- InSb (at 206.6 nm, calculated from measured n and k): reflectance (measured) 57.2 %
- Ag (film, at 1500 nm, freshly evaporated mirror coating): reflectance (measured) 98.9 %
- Ag (at 450 nm, polished, fresh surface): reflectance (measured) 97.1 %
- Pb9Sb22S42 (P63, at 700 nm, zinkenite, R2, higher of anisotropic pair): reflectance (measured) 36.3 %
- Rh (film, at 1500 nm, freshly evaporated opaque film): reflectance (measured) 87.7 %
- AgBiTe2 (volynskite, polished ore mineral, visible light, rounded): reflectance (measured) 54 %
- Fe3O4 (magnetite, green light): reflectance (measured) 21 %
- KFe2S3 (Cmcm, at 640 nm, rasvumite, R1, polished section): reflectance (measured) 20.2 %
- Ag3SbS3 (R3c, at 546 nm, pyrargyrite, ordinary ray Ro, in air, in the basal plane): reflectance (measured) 30.4 %
- Ag4SeS (at 470 nm, aguilarite, orthorhombic, read from measured dispersion curve): reflectance (measured) 35.5 %
- Pt (film, at 220 nm, freshly evaporated): reflectance (measured) 40.5 %
- CuAgSe (at 400 nm, eucairite, R2, polished section): reflectance (measured) 35 %
- FeAsS (at 400 nm, arsenopyrite, along b): reflectance (measured) 47.45 %
- Cr2O3 (at 546 nm, eskolaite, in the basal plane): reflectance (measured) 20.6 %
- Cu5FeS4 (at 546 nm, bornite, tetragonal): reflectance (measured) 21.3 %
- CuAs2 (P21/c, at 400 nm, paxite, R2, polished section): reflectance (measured) 48.2 %
- CaWO4 (at 15000 nm, scheelite, polished surface): reflectance (measured) 18 %
- Cu9S5 (at 700 nm, digenite): reflectance (measured) 17.2 %
- FeO(OH) (Pnma, at 700 nm, goethite, maximum): reflectance (measured) 13 %
- Pb4FeSb6S14 (at 640 nm, jamesonite, in the basal plane): reflectance (measured) 32.5 %
- Pb14As6S23 (P21/m, at 400 nm, jordanite, R2, higher polarised reflectance): reflectance (measured) 47.4 %
- C (at 400 nm, graphite, mean over randomly oriented grains, unpolarised, in air): reflectance (measured) 11.3 %
- Al (at 500 nm, fcc, 99.5% purity): reflectance (measured) 90 %
- Rh (film, at 220 nm, fresh vacuum-deposited surface): reflectance (measured) 58.5 %
- Co0.7Cr0.3 (film, at 633 nm, sputtered): reflectance (measured) 58 %
- GaP (at 413.3 nm): reflectance (measured) 37 %
- TlAg2Au3Sb10S10 (at 640 nm, criddleite, R1, lower reflectance of anisotropic section): reflectance (measured) 33.7 %
- Cu3As (at 550 nm, domeykite, approximate values): reflectance (measured) 48.5 %
- FeAs2 (Pnnm, at 700 nm, loellingite, R2, polarised, natural mineral): reflectance (measured) 48.9 %
- CaF2 (at 35000 nm, reststrahlen peak maximum, 298 K): reflectance (measured) 92 %
- Sb (R-3m, A7, alpha-arsenic type): reflectance (measured) 75 %
- Pb (at 600 nm, polished surface, 293 K): reflectance (measured) 66 %